Te (A8, 77 K) | experimental | hole mobility 5000 cm²/(V s)
PbSe (lightly doped, 300 K) | experimental | hole mobility 1400 cm²/(V s)
As2Se3 (amorphous, Hall coefficient negative although thermopower positive (holes dominant); temperature independent, Hall) | experimental | hole mobility 0.076 cm²/(V s)
InP (film, p-type epitaxial layer grown with Tm2O3 admixture in melt, Hall, 100 K) | experimental | hole mobility 1764 cm²/(V s)
Cu2O (film, 3e+13 carriers per cm³, cubic, p-type, sputtered film annealed at 200 C for 10 h, Hall, 298 K) | experimental | hole mobility 18.5 cm²/(V s)
AlSb (cubic, 300 K) | experimental | hole mobility 420 cm²/(V s)
ZnSe (purest material, drift, 300 K) | experimental | hole mobility 30 cm²/(V s)
Ge (Fd-3m, light holes only, 300 K) | experimental | hole mobility 14000 cm²/(V s)
Si (heavy-mass holes, 300 K) | experimental | hole mobility 480 cm²/(V s)
CsSnI3 (γ (orthorhombic), p-type, 298 K) | experimental | hole mobility 585 cm²/(V s)
InSb (F-43m, 1e+19 carriers per cm³, zincblende, 77 K) | experimental | hole mobility 700 cm²/(V s)
GaAs (film, 1.3e+11 carriers per cm³, p-type, N-doped epitaxial layer, NH3 added in growth) | experimental | hole mobility 280 cm²/(V s)